Experimental results

formula & method & melting point [°C] \\
\hline
TlNO2 & experiment & 186 \\
Zr5Si4 (high-temperature phase) & experiment & 2250 \\
Fe2O3 (hexagonal) & experiment & 1562 \\
K0.54Sn3.54Bi11.46Se21 (monoclinic) & experiment & 673 \\
LiAlSi2O6 (β-spodumene, congruent) & experiment & 1421 \\
Se (gray trigonal) & experiment & 220 \\
Li2CO3 (monoclinic) & experiment & 732 \\
Na2CrO4(H2O)10 (semi-congruent) & experiment & 18 \\
CeSn3 (Pm-3m, AuCu3 type) & experiment & 1160 \\
TeBr2 (approximate) & experiment & 210 \\
IO2F3 & experiment & 42.5 \\
GaCl2 & experiment & 172.4 \\
MgI2(H2O)8 & experiment & 42 \\
LiBr & experiment & 545 \\
Al2O3 (R-3c, α) & experiment & 2051 \\
TiO & experiment & 1770 \\